Measured properties

Task: give the experimental result for SiC (P63mc, (11-20) face, 6H, 100 g load, indenter perpendicular to c axis).
Answer: Knoop hardness 2717 kgf/mm²